{"formula": "Na2Fe5Si8O24H2 (riebeckite, Fe2+ at M(3), for Fe, 298 K)", "source": "measured", "quadrupole splitting [mm/s]": 2.32}
{"formula": "KFe3(SO4)2(OH)6 (powder, jarosite, natural K-rich jarosite in tephra, <1 mm fraction, for Fe, 298 K)", "source": "measured", "quadrupole splitting [mm/s]": 1.19}
{"formula": "CdFe2O4 (ceramic, quenched from 1000 C, for Fe, 298 K)", "source": "measured", "quadrupole splitting [mm/s]": 0.79}
{"formula": "FeNbO4 (Fe3+ doublet, for Fe, 77 K)", "source": "measured", "quadrupole splitting [mm/s]": 0.4}
{"formula": "Cu2SnTe3 (for Te)", "source": "measured", "quadrupole splitting [mm/s]": 4.47}
{"formula": "Fe0.9Ti0.1Te1.45 (powder, hexagonal Phase I, NiAs-like, main doublet, 93% of Fe; remainder a singlet, for Fe, 298 K)", "source": "measured", "quadrupole splitting [mm/s]": 0.3}
{"formula": "Cs2(AuBr2)(AuI4) (powder, Au(III) site, for Au, 16 K)", "source": "measured", "quadrupole splitting [mm/s]": 1.42}
{"formula": "Mg0.914Fe0.076Al1.999O4 (Fd-3m, spinel, Fe2+, smaller-splitting doublet; quenched from 1000 C, for Fe, 80 K)", "source": "measured", "quadrupole splitting [mm/s]": 2.2}
{"formula": "Sc2Fe3Si5 (P4/mnc, 8h site, for Fe)", "source": "measured", "quadrupole splitting [mm/s]": 0.37}
{"formula": "SnS (for Sn, 295 K)", "source": "measured", "quadrupole splitting [mm/s]": 1.05}
{"formula": "KFe(Fe(CN)6) (Prussian Blue, low-spin Fe(II) site bonded to C, for Fe)", "source": "measured", "quadrupole splitting [mm/s]": 0.042}
{"formula": "LiFeNi3TeO8 (orthorhombic spinel-derived, tetrahedral A site, for Fe, 298 K)", "source": "measured", "quadrupole splitting [mm/s]": 1.244}
{"formula": "CsNiCl3 (Fe2+ impurity, 4% Fe, for Fe, 4.2 K)", "source": "measured", "quadrupole splitting [mm/s]": 2}
{"formula": "KFe3AlSi3O10(OH)2 (annite, octahedral Fe2+, for Fe, 298 K)", "source": "measured", "quadrupole splitting [mm/s]": 2.4}
{"formula": "Fe2P2O7 (powder, Fe2+ site 1 (73% area), for Fe, 295 K)", "source": "measured", "quadrupole splitting [mm/s]": 2.37}
{"formula": "FeHf2 (Fd-3m, Ti2Ni type, for Fe, 298 K)", "source": "measured", "quadrupole splitting [mm/s]": 0.47}
{"formula": "FeCl2(H2O)2 (for Fe, 78 K)", "source": "measured", "quadrupole splitting [mm/s]": 2.7}
{"formula": "Na2Fe5Si8O24H2 (riebeckite, Fe3+ at M(2), for Fe, 298 K)", "source": "measured", "quadrupole splitting [mm/s]": 0.43}
{"formula": "SnF2 (orthorhombic, for Sn)", "source": "measured", "quadrupole splitting [mm/s]": 2.18}
{"formula": "Fe(OH)2 (for Fe, 4.2 K)", "source": "measured", "quadrupole splitting [mm/s]": 3.06}
{"formula": "FeTe0.95 (powder, doublet I of two, for Fe, 298 K)", "source": "measured", "quadrupole splitting [mm/s]": 0.33}
{"formula": "FeSiO3 (Pbca, orthoferrosilite, M2 site, for Fe, 298 K)", "source": "measured", "quadrupole splitting [mm/s]": 1.906}
{"formula": "Ca0.2Fe1.4Mg1.2Si3.5Al0.3O10(OH)2 (smectite, octahedral Fe3+, 55% of area, for Fe, 298 K)", "source": "measured", "quadrupole splitting [mm/s]": 0.81}
{"formula": "K0.9Na0.1Al1.7Fe0.2Mg0.1AlSi3O10(OH)2 (mica, octahedral Fe2+, 5% of area, for Fe, 298 K)", "source": "measured", "quadrupole splitting [mm/s]": 2.12}